Researchers measured Y2O3 (amorphous, film, at 550 nm) and found that its refractive index is 1.9. Researchers measured Mg(NO3)2(H2O)6 (P21/c, at 589 nm, nitromagnesite, middle principal value) and found that its refractive index is 1.5. Researchers measured LiNbO3 (at 1000 nm, along c) and found that its refractive index is 2.2. When Na4SnBe2Si6O16(OH)4 (at 589 nm, sorensenite, Nakalaq sample, middle principal value) is measured, the refractive index is 1.6. Researchers measured BaSO4 (at 589 nm, least principal value) and found that its refractive index is 1.6. Researchers measured CdS (at 589 nm, greenockite, greatest principal value) and found that its refractive index is 2.5. Researchers measured CaF2 (at 4300 nm, Kodak Irtran 3) and found that its refractive index is 1.4. Researchers measured W (at 10000 nm, 300 K) and found that its refractive index is 12. Researchers measured SiO2 (at 589 nm, β-quartz, high-temperature phase, along c) and found that its refractive index is 1.5. When NaFe3Al6Si6B3O30F (at 589 nm, buergerite, along c) is measured, the refractive index is 1.7. Researchers measured GaP (at 536.7 nm) and found that its refractive index is 3.5. Researchers measured MgHPO4(H2O)7 (at 589 nm, phosphorroesslerite, greatest principal value) and found that its refractive index is 1.5. When PbWO4 (at 589 nm, tetragonal, least principal value) is measured, the refractive index is 2.2. Researchers measured LiYF4 (at 546.1 nm, undoped, along c) and found that its refractive index is 1.5. When Pb3O4 (at 671 nm) is measured, the refractive index is 2.4. When Pb2(UO2)3(PO4)2(OH)4(H2O)3 (at 589 nm, dumontite, middle principal value) is measured, the refractive index is 1.9. When Li2SO4(H2O) (at 589 nm, middle principal value) is measured, the refractive index is 1.5. Researchers measured AlAs (at photon energy equal to the band gap) and found that its refractive index is 3.2. Researchers measured CaCO3 (at 589 nm, calcite, mean over polarisations) and found that its refractive index is 1.6. Researchers measured TiO2 (I41/amd, at 589 nm, anatase, natural mineral, value varies, in the basal plane) and found that its refractive index is 2.6. Researchers measured CuInS2 (at 1500 nm, along c, 298 K) and found that its refractive index is 2.6. When SiO2 (at 589 nm, α-tridymite, middle principal value) is measured, the refractive index is 1.5. When CaHPO4 (P-1, at 589 nm, monetite, least principal value) is measured, the refractive index is 1.6. Researchers measured LiNbO3 (wavelength not stated explicitly, along c) and found that its refractive index is 2.2.